Experiment gives Si (Fd-3m, diamond, unstrained bulk, degenerate with LO) a zone-centre TO phonon of 520.6 cm⁻¹.

Experiment gives Si a zone-centre TO phonon of 523.9 cm⁻¹.

Experiments find that CdSe (P63mc, wurtzite, A1) has a zone-centre TO phonon of 169.1 cm⁻¹.

Experiments find that KCl (300 K) has a zone-centre TO phonon of 143 cm⁻¹.

Experiments find that ZnO (P63mc, film, wurtzite, E1) has a zone-centre TO phonon of 404 cm⁻¹.

Experiments find that Si (Fd-3m, diamond, 298 K) has a zone-centre TO phonon of 520.9 cm⁻¹.

Experiment gives C (film, diamond, ultrananocrystalline film with sp2 carbon at grain boundaries) a zone-centre TO phonon of 1332 cm⁻¹.

Experiment gives CdS (P63mc, wurtzite, E1, 25 K) a zone-centre TO phonon of 243 cm⁻¹.